Reported measurements

compound & method & refractive index \\
\hline
SiC (R3m, at 691 nm, 15R, in the basal plane) & experiment & 2.6263 \\
MgF2 (at 589 nm, sellaite, natural mineral, along c) & experiment & 1.39 \\
CBr4 (at 589 nm, monoclinic, least principal value) & experiment & 1.71 \\
PbF2 (at 300 nm) & experiment & 1.92 \\
Na2SO4 (Fddd, at 589 nm, thenardite, least principal value) & experiment & 1.464 \\
ZnTe (at 616 nm) & experiment & 3.01 \\
Fe2TiO5 (Cmcm, at 671 nm, pseudobrookite, natural crystal, least principal value) & experiment & 2.38 \\
(NH4)2SO4 (at 656 nm, greatest principal value, 353 K) & experiment & 1.5263 \\
NaCl (at 1064 nm) & experiment & 1.54 \\
SrSe (at 589 nm, cubic) & experiment & 2.22 \\
SrTiO3 (at 610 nm) & experiment & 2.3977 \\
CuSO4(H2O)5 (at 589 nm, chalcanthite, single value) & experiment & 1.5368 \\
SrSO4 (at 589 nm, celestite, anisotropic crystal) & experiment & 1.62 \\
Al2O3 (R-3c, at 589 nm, sapphire, in the basal plane) & experiment & 1.78 \\
Ba2NaNb5O15 (point group mm2, along c) & experiment & 2.218 \\
LiAlSiO4 (at 589 nm, β-eucryptite, along c) & experiment & 1.519 \\
Ru (at 443 nm, along c) & experiment & 2.54 \\
Ce(SO4)2(H2O)4 (at 589 nm, least principal value) & experiment & 1.674 \\
CaCO3 (at 500 nm, calcite, in the basal plane) & experiment & 1.665 \\
KCl (at 632 nm, 298 K) & experiment & 1.5 \\
Mg3Ce2(NO3)12(H2O)24 (at 589 nm, hexagonal, in the basal plane) & experiment & 1.5249 \\
Na2Al2Si3O10(H2O)2 (at 589 nm, natrolite, least principal value) & experiment & 1.479 \\
NaCl (Fm-3m, at 1500 nm, rock salt, read from a plotted curve) & experiment & 1.528 \\
Na2Mn(SO4)2(H2O)2 (P21/c, at 589 nm, least principal value) & experiment & 1.531 \\
AsS (at 671 nm, realgar, middle principal value) & experiment & 2.6 \\
Na1.2Al1.2Si1.8O6(H2O) (at 589 nm, analcime, synthetic, mean index) & experiment & 1.494 \\
SrVSi2O7 (at 589 nm, haradaite, least principal value) & experiment & 1.71 \\
FePO4(H2O)2 (Pbca, at 589 nm, strengite, middle principal value) & experiment & 1.719 \\
CaFe(SiO3)2 (at 589 nm, middle principal value) & experiment & 1.7318 \\
BaTiO3 (at 633 nm, tetragonal, along c) & experiment & 2.33 \\
ZnO (film, at 500 nm) & experiment & 2.05 \\
Y3Al5O12 (at 1064 nm, Nd-doped laser crystal) & experiment & 1.83 \\